Experimental results

- Ge (volume diffusion, for In, 783 to 1153 K): diffusion prefactor D0 (experimental) 10 cm²/s
- Ag0.17Au0.83 (198Au tracer, for Au, 985 to 1274 K): diffusion prefactor D0 (experimental) 0.12 cm²/s